BaTiO3 (ceramic, hydrothermal powder, sintered 1200 C, 5.83 g/cm3, grain size 2.1 um, 293 K) was studied experimentally, and its static permittivity equals 3300.
H2 (solid, normal hydrogen, solid at melting point, 13.947 K) was studied experimentally, and its static permittivity equals 1.287.
Ca16Li18Sm24Ti63O187 (ceramic, perovskite, microwave frequency, nominal composition) was studied experimentally, and its static permittivity equals 105.
As measured, Si (at 1 kHz, 293 K) is found to have a static permittivity of 11.7.
NH4H2PO4 (constant stress, in the basal plane) was studied experimentally, and its static permittivity equals 56.
As measured, Pb0.91La0.09(Zr0.8Ti0.2)0.9775O3 (ceramic, fired at 1350 C, after 4 kV/mm DC treatment, 298 K) is found to have a static permittivity of 2170.
As measured, SiO2 (amorphous, fused silica, at 100 Hz, 473 K) is found to have a static permittivity of 3.9.
SiO2 (amorphous, fused silica, approximate) was studied experimentally, and its static permittivity equals 3.8.
As measured, Ca0.65Sm0.35Ti0.65Al0.35O3 (ceramic, microwave frequency) is found to have a static permittivity of 41.
As measured, HgSe is found to have a static permittivity of 25.
Pb2Bi4Ti5O18 (ceramic, solid-state reaction, 298 K) was studied experimentally, and its static permittivity equals 100.
(PbMg0.3333Nb0.6667O3)0.71(PbTiO3)0.29 (poled, free (constant stress), along c) was studied experimentally, and its static permittivity equals 5400.
As measured, Sr0.75Ba0.25Nb2O6 (tungsten bronze, at 15 MHz, along c, 298 K) is found to have a static permittivity of 3400.
InSb was studied experimentally, and its static permittivity equals 16.5.
As measured, LiNbO3 (film, ion-beam sputtered polycrystalline film on Si) is found to have a static permittivity of 29.
As measured, (Nd0.5La0.5)(Mg0.5Ti0.5)O3 (ceramic, microwave frequency, slight Mg excess) is found to have a static permittivity of 27.6.